Values from experiment

## LiH3(SeO3)2 (298 K)
Lab-measured results
piezoelectric coefficient d35: 53.2 pC/N